Values from experiment

## K2SO4 (along optical axis of greatest refractive index)
Experimental results
static permittivity: 4.48

## Ge (Fd-3m, diamond, 300 K)
Experimental results
static permittivity: 16

## (PbFe0.5Nb0.5O3)0.58(PbFe0.6667W0.3333O3)0.33(PbMg0.3333Nb0.6667O3)0.09 (ceramic, perovskite, 298 K)
Experimental results
static permittivity: 13220

## K0.5Na0.5NbO3 (ceramic, 298 K)
Experimental results
static permittivity: 648

## La2Zr2O7 (ceramic)
Experimental results
static permittivity: 25

## Pb(Mg0.24Nb0.48Ti0.28)O3 (perovskite, eps33, constant stress, [011]-poled polydomain, along [011], 298 K)
Experimental results
static permittivity: 3873

## CaWO4 (ceramic, scheelite, microwave frequency)
Experimental results
static permittivity: 8.7

## Ba3.5PbNd9Ti18O54 (ceramic, at microwave frequencies)
Experimental results
static permittivity: 91

## BaCoF4 (at 100 MHz, along b, 298 K)
Experimental results
static permittivity: 22

## KH2PO4 (paraelectric, point group -42m, unclamped (constant stress), in the basal plane)
Experimental results
static permittivity: 42

## PbTe
Experimental results
static permittivity: 400

## Pb0.75Ba0.25Nb2O6 (ceramic, poled ceramic, eps33, 98.5% dense, 298 K)
Experimental results
static permittivity: 622

## PbZr0.25Ti0.75O3 (film, textured sputtered film on Pt/silicon, along [111])
Experimental results
static permittivity: 300

## SiO2 (quartz, along c)
Experimental results
static permittivity: 4.55

## Ca3(VO4)2 (trigonal, at 10 MHz, in the basal plane, 293 K)
Experimental results
static permittivity: 16.2

## Hf0.19Al0.81O1.595 (amorphous, film, ALD film, 81% Al of cations, approximate value)
Experimental results
static permittivity: 10